Reported measurements

Task: give the experimental result for MnCl2 (hexagonal).
Answer: melting point 923 K

Task: give the experimental result for Ag2S.
Answer: melting point 1098 K

Q: What melting point has been measured for Pm2O3 (X-type cubic, recommended value)?
A: 2593 K.

Q: What melting point has been measured for MnFe2O4?
A: 1773 K.

Task: give the experimental result for Al2O3 (R-3c, corundum, ruby, about 0.05 wt% Cr-doped).
Answer: melting point 2311 K

Task: give the experimental result for TeF4.
Answer: melting point 402.7 K

Task: give the experimental result for ZnTl2(PO3)4 (incongruent).
Answer: melting point 755 K

Q: What melting point has been measured for InSb?
A: 796 K.

Task: give the experimental result for MoBe2 (P63/mmc, C14 Laves).
Answer: melting point 2300 K

Q: What melting point has been measured for H2 (solid)?
A: 13.9 K.

Task: give the experimental result for Lu.
Answer: melting point 1929 K

Q: What melting point has been measured for AgBr (cubic)?
A: 700 K.

Task: give the experimental result for Ar (solid, melting or triple point).
Answer: melting point 83.8 K

Q: What melting point has been measured for NiTl(PO3)3 (incongruent)?
A: 1031 K.

Q: What melting point has been measured for FeO?
A: 1690 K.

Task: give the experimental result for Na.
Answer: melting point 371.1 K

Task: give the experimental result for NiI2 (R-3m, CdCl2 type, mean of 6 measurements).
Answer: melting point 1070 K

Q: What melting point has been measured for Na2(OH)(NO3)?
A: 544 K.

Q: What melting point has been measured for FeI2 (II (high-temperature))?
A: 860 K.

Task: give the experimental result for MgO(Al2O3)3.5.
Answer: melting point 2303 K

Q: What melting point has been measured for Be (beta)?
A: 1560 K.

Task: give the experimental result for Te (hexagonal).
Answer: melting point 724 K

Task: give the experimental result for NF3 (solid).
Answer: melting point 66.37 K

Task: give the experimental result for Cu2CdGeSe4.
Answer: melting point 1107 K